Values from experiment

compound	activation energy of diffusion (measured) [eV]
Si (for P)	2.81
GaAs (for Cu)	0.53
Cu (for Co)	2.2
Ge (for Li, 573 to 773 K)	0.57
Co (for Cu)	2.85
Pd (α, for H, 300 to 709 K)	0.249
Ta6S (hydride Ta6SHx, x unspecified; long-range motion, upper part of 4.2-280 K; approximate, for H)	0.1
Fe (α, dilute solution, for C, 293 to 773 K)	0.828
Ni3Al (γ', tracer diffusion, for Al)	3.8908
Ta (Im-3m, bcc, for C)	1.67
Nb (dilute limit, for D)	0.127
Si (interstitial Fe, best fit of many reported data, for Fe, 273 to 523 K)	0.67
ZnS (sulphur pressure 0.5 atm, for S, 1013 to 1373 K)	2.2
Si (intrinsic, low As concentration (C < ni), for As)	4.1
Ni53Sb47 (P63/mmc, B8_2, for Ni, in the basal plane)	1.69
Si (approximate value, self-diffusion, for Si)	5